Laboratory data

- Ir (fcc, 273 to 373 K): thermal conductivity (measured) 1.48 W/(cm K)